| composition | thermal conductivity [W/(m K)], measured |
|---|---|
| MgO (ceramic, brick, density 3500 kg/m3, 473.15 K) | 25.586 |
| Al62.5Cu24.5Fe13 (icosahedral quasicrystal, 298 K) | 1.8 |